Task: give the experimental result for Al2O3 (film, ALD Al2O3, with Al0.25Ga0.75N).
Answer: size of the valence band offset 0.9 eV